| composition | magnetic order, experimental |
|---|---|
| MnFe0.88Co0.07P0.51Si0.45B0.04 | ferromagnetic |
| NdFeMnO5 (Pbam, polycrystal, inferred from magnetization, few secondary phases present) | ferrimagnetic |
| Sr2IrO4 (canted in-plane, weak ferromagnetic moment) | antiferromagnetic |
| EuLuCuTe3 | ferromagnetic |